Laboratory data

Experiment gives SnI4 (cubic) a formation enthalpy of -199 kJ/mol. Experiments find that Ni0.9Pt0.1 (298 K) has a formation enthalpy of -2.724 kJ/mol. Experiments find that VO has a formation enthalpy of -426.38 kJ/mol. Experiments find that W2B has a formation enthalpy of -87 kJ/mol. Experiment gives TaB2 (hexagonal) a formation enthalpy of -209.3 kJ/mol. Experiment gives (NH4)3PO4 (298 K) a formation enthalpy of -1671.9 kJ/mol. Experiments find that Pr2O3 (298 K) has a formation enthalpy of -1828.8 kJ/mol. Experiment gives Ag2Se (α, from 1045-1166 K vapour pressures, 298 K) a formation enthalpy of -38.7 kJ/mol. Experiment gives UO2Cl2 (orthorhombic, 298 K) a formation enthalpy of -1242.6 kJ/mol. Experiment gives RbH a formation enthalpy of -54 kJ/mol. Experiment gives RaSO4 (298 K) a formation enthalpy of -1471.1 kJ/mol. Experiment gives ReO3 (cubic, 298 K) a formation enthalpy of -610.9 kJ/mol. Experiment gives SnBr2(NH3) a formation enthalpy of -384 kJ/mol. Experiment gives YCl3 (298 K) a formation enthalpy of -935.9 kJ/mol. Experiments find that Yb2(SeO3)3(H2O)8 (amorphous, amorphous precipitate, 298 K) has a formation enthalpy of -5115 kJ/mol. Experiments find that NaBr (298 K) has a formation enthalpy of -361.8 kJ/mol.